Measured properties

[lab-measured] Si0.911H0.089 (amorphous, film, a-Si:H, 8.9 at.% H, approximate value): optical gap = 1.75 eV
[lab-measured] SnO2 (film, sputtered in 2% O2/Ar, substrate at 500 C, Tauc plot): optical gap = 3.9 eV